composition & method & heat capacity [J/(mol K)] \\
\hline
LiAlH4 & experiment & 83 \\
ThS (298.15 K) & experiment & 48 \\
CaAl2Si2O8(H2O)2 (lawsonite, 296.13 K) & experiment & 284 \\
CaTiO3 (perovskite, 298 K) & experiment & 98 \\
PbS (298.15 K) & experiment & 49 \\
Ir (fcc, 293 K) & experiment & 26 \\
Pb & experiment & 27 \\
Sr2SiO4 (296.27 K) & experiment & 134 \\
Ge (Fd-3m, diamond) & experiment & 23 \\
TiN (ceramic, 273 K) & experiment & 39 \\
Si (298 K) & experiment & 21 \\
Cu (288 K) & experiment & 25 \\